Reported measurements

Experiments find that Li7Pb2 (hexagonal) has a density of 4.5 g/cm³.
Experiment gives Ni50Mn26.25Ga23.75 a density of 8.1 g/cm³.
Experiment gives NiSeO4(H2O)6 (P41212, tetragonal, 298.65 K) a density of 2.3 g/cm³.
Experiment gives PuCrO3 (perovskite, from unit-cell volume) a density of 9.7 g/cm³.
Experiment gives AlO(OH) (Pnma, diaspore, from unit cell) a density of 3.4 g/cm³.
Experiments find that Na2Sr2Al2PO4F9 (P21/c, bøggildite) has a density of 3.7 g/cm³.
Experiments find that DyCr3S6 (orthorhombic) has a density of 4.6 g/cm³.
Experiments find that Al6(PO4)2(PO3OH)2(OH)8(H2O)4 (P-1, planerite, X-ray density from cell) has a density of 2.7 g/cm³.
Experiment gives AgI (iodyrite, hexagonal, specific gravity) a density of 5.7 g/cm³.
Experiment gives Na9Sb(Ge2Se6)2 (monoclinic, calculated from X-ray cell) a density of 4 g/cm³.
Experiment gives Fe0.866Si0.134 (α (bcc)) a density of 7.4 g/cm³.
Experiments find that EuSO4 (Pnma, BaSO4 type) has a density of 5.4 g/cm³.